{"formula": "CdTe (donor, for excess Cd)", "source": "measured", "defect level below the conduction band [kcal/mol]": 0.7}